{"formula": "Mg7Si8O22(OH)2 (anthophyllite, 1s, for O)", "source": "experimental", "core-level binding energy [eV]": 532.6}
{"formula": "Ag (3p3/2, for Ag)", "source": "experimental", "core-level binding energy [eV]": 571}
{"formula": "PbCrO4 (4f7/2, for Pb)", "source": "experimental", "core-level binding energy [eV]": 138.8}
{"formula": "MgO (Mg 2p, cleaned surface, for Mg)", "source": "experimental", "core-level binding energy [eV]": 49}